## GaP ((111) face)
Measured results
hardness: 7.73 GPa

## Cr0.71Zr0.29N (film, 298 K)
Measured results
hardness: 35.1 GPa

## Al2O3 (R-3c, corundum)
Measured results
hardness: 21 GPa

## TiC (face-centred cubic, 298 K)
Measured results
hardness: 31.4 GPa

## ZrB2 (ceramic, hot hardness series, 873 K)
Measured results
hardness: 9 GPa

## HfN (Fm-3m, NaCl type, indentation)
Measured results
hardness: 16 GPa

## Yb2Si2O7 (literature intrinsic value)
Measured results
hardness: 7.3 GPa